W (interpolated between 273 and 373 K, 300 K) by measurement -> heat capacity 25 J/(mol K)
Ba (Im-3m, bcc, 293 K) by measurement -> heat capacity 26 J/(mol K)
In (labelled as constant-volume specific heat, 300 K) by measurement -> heat capacity 27 J/(mol K)
Fe (polycrystal, 273 to 373 K) by measurement -> heat capacity 26 J/(mol K)